Reported measurements

Measurements on CaPdF4 (I4/mcm, KBrF4 type) yield a unit cell of a = 5.521 Å, c = 10.57 Å.